Measured properties

[measured] Y3Fe5O12 (along [111], 298 K): saturation magnetostriction = -3 10⁻⁶
[measured] Mn0.40Fe2.60O4 (along [111], 173 K): saturation magnetostriction = 92 10⁻⁶
[measured] Co67Ni3Fe4Mo2B12Si12 (amorphous): saturation magnetostriction = 0.5 10⁻⁶
[measured] TbNi0.4Fe1.6 (298 K): saturation magnetostriction = 1151 10⁻⁶
[measured] Mn0.85Fe2.15O4 (along [100], 300 K): saturation magnetostriction = -14 10⁻⁶
[measured] Fe76Mn4P13C7 (amorphous, melt-quenched ribbon, 298 K): saturation magnetostriction = 21.1 10⁻⁶
[measured] Ni3Fe (atomically ordered, along [111], 298 K): saturation magnetostriction = 12 10⁻⁶
[measured] Tb0.5Dy0.5 (P63/mmc, hcp, under 4.89 MPa axial prestress, along b, 77 K): saturation magnetostriction = 5300 10⁻⁶
[measured] Fe0.957Mo0.043 (along [100], 293 K): saturation magnetostriction = 39 10⁻⁶
[measured] Fe56Co7Ni7Zr8Nb2B20 (amorphous, bulk metallic glass, annealed 300 s at 800 K): saturation magnetostriction = 13 10⁻⁶
[measured] Fe2.4Ti0.6O4 (titanomagnetite): saturation magnetostriction = 100 10⁻⁶
[measured] Ni (purity above 98%): saturation magnetostriction = -37 10⁻⁶
[measured] CuFe2O4 (polycrystal, approximate, 298 K): saturation magnetostriction = -15 10⁻⁶
[measured] Ni95.6Co0.8W3.35 (polycrystal, 90 K): saturation magnetostriction = -18 10⁻⁶
[measured] Fe87Al13: saturation magnetostriction = 40 10⁻⁶
[measured] Co0.5Mn0.5Fe2O4 (along [100], 77 K): saturation magnetostriction = -440 10⁻⁶
[measured] Li0.5Fe2.5O4 (spinel, parallel to applied field): saturation magnetostriction = -18 10⁻⁶
[measured] Fe76Mo4P13C7 (amorphous, melt-quenched ribbon, 298 K): saturation magnetostriction = 17.9 10⁻⁶
[measured] Fe (Im-3m, bcc, along [111]): saturation magnetostriction = -21.2 10⁻⁶
[measured] Fe0.311Co0.245Ni0.444 (longitudinal, approximate, nominal composition 30Fe-25Co-45Ni wt%): saturation magnetostriction = 12 10⁻⁶
[measured] Ni85.6Co0.5Fe10.0Cr3.9 (polycrystal, 90 K): saturation magnetostriction = -6 10⁻⁶
[measured] Ni: saturation magnetostriction = -36 10⁻⁶
[measured] CuFe2O4 (polycrystal, 298 K): saturation magnetostriction = -10 10⁻⁶
[measured] Ni70Co30 (approximate value, 298 K): saturation magnetostriction = -20 10⁻⁶